By experiment, one obtains for Ni (K1 from magnitude only, higher anisotropy constants neglected, 287 K) a magnetic anisotropy constant of -0.0051 MJ/m³.
Measurements on Co5Gd (298 K) yield a magnetic anisotropy constant of 4.6 MJ/m³.
Measurements on Co (P63/mmc, hcp, bulk material) yield a magnetic anisotropy constant of 0.4 MJ/m³.
Measurements on Gd3Fe5O12 (garnet, 4.2 K) yield a magnetic anisotropy constant of -0.023 MJ/m³.